## B4C (298 K)
Experimental results
heat capacity: 53.76 J/(mol K)

## CaF2 (Fm-3m)
Experimental results
heat capacity: 68.7 J/(mol K)

## Be (sintered, 293 K)
Experimental results
heat capacity: 16.04 J/(mol K)

## NaCl (rock salt, 291 K)
Experimental results
heat capacity: 51.4 J/(mol K)

## Yb2O3 (300 K)
Experimental results
heat capacity: 109.8 J/(mol K)

## FeSO4(H2O)7 (298 K)
Experimental results
heat capacity: 394 J/(mol K)

## Ti (polycrystal, alpha, commercially pure, 323 K)
Experimental results
heat capacity: 25.3 J/(mol K)

## Cr2O3 (R-3c, corundum, 298.15 K)
Experimental results
heat capacity: 120.37 J/(mol K)